compound, source, diffusion coefficient [cm²/s]
"MgO (for Fe, 1623 K)", measured, 1e-09
"Fe (γ, for B, 1373 K)", measured, 9e-07
"Si (for C, 1473 K)", measured, 3.3e-11
"Si (interstitial Fe, literature value, for Fe, 698 K)", measured, 1.5e-08
"Fe0.8Ni0.2 (self-diffusion (tracer) coefficient in homogeneous alloy, for Ni, 1473 K)", measured, 7e-11
"FeS (self-diffusion, Fe-deficient, S2 pressure 658.613 hPa, for Fe, 1073 K)", measured, 9.4e-07
"Si (for Si, 1429 K)", measured, 9.4e-15
"Fe (chemical diffusion, initial 22 at% Ni, for Ni, 1473 K)", measured, 9.3e-11
"Ti0.98Sn0.02 (β, partial diffusion coefficient, for Ti, 1523 K)", measured, 2.65e-09
"Al (for Mg, 668 K)", measured, 6e-11
"Fe (γ, dilute solid solution, for Ni, 1373 K)", measured, 8e-12
"Pd0.36Au0.42Ag0.22 (partial (direct) coefficient in ternary alloy, Ag as dependent component, for Au, 1393 K)", measured, 1.66e-10
"LiFePO4 (olivine, for Li, along b, 419 K)", measured, 2.4e-09
"Fe (Im-3m, α, for N, 573 K)", measured, 5.3e-10
"SiO2 (amorphous, Ilmenau fused quartz, volume diffusion, for Na, 1573 K)", measured, 2.42e-05
"Ge (implanted, dose 1e12-1e13 cm-2, uncapped, for Sb, 873 K)", measured, 1.8e-13
"Zr (P63/mmc, polycrystal, α, slow component, grains less favourably oriented, for Co, 917.15 K)", measured, 1.6e-09
"Cd (P63/mmc, polycrystal, hcp, at the melting point, for Cd, 594 K)", measured, 1.7e-08
"Cu2Te (α, for Cu, 794 K)", measured, 4.66e-06
"Ba2Co9O14 (ceramic, tracer D*, tentative, fitted far from surface only, for O, 1023 K)", measured, 6e-12
"NaBr (for Na, 753 K)", measured, 3.22e-11
"Fe (austenite, 4 at% C, for C, 1273 K)", measured, 5.63e-07
"Fe (Fe-0.14 wt% C alloy, no rare earth, single profile fit, for C, 1193 K)", measured, 8.7e-08
"Pu (ε, self-diffusion, for Pu, 773 K)", measured, 1.2e-07